Laboratory data

[experimental] SnSe: longitudinal speed of sound = 2730 m/s
[experimental] Th (Fm-3m, fcc): longitudinal speed of sound = 2850 m/s